Values from experiment

Q: What resistivity has been measured for Zn (P63/mmc, hcp, along a, 293 K)?
A: 5.8 μΩ cm.

Q: What resistivity has been measured for NbB2 (probably sintered sample, 298 K)?
A: 34 μΩ cm.

Task: give the experimental result for Cu (commercial high-conductivity copper).
Answer: resistivity 1.8 μΩ cm

Task: give the experimental result for Be (at normal temperature, along c).
Answer: resistivity 3.6 μΩ cm

Task: give the experimental result for Be (P63/mmc, hcp, 293 K).
Answer: resistivity 4.2 μΩ cm

Task: give the experimental result for Ti (150 K).
Answer: resistivity 27 μΩ cm

Task: give the experimental result for Sr (80 K).
Answer: resistivity 3.6 μΩ cm

Q: What resistivity has been measured for ZrN (Fm-3m, B1)?
A: 21 μΩ cm.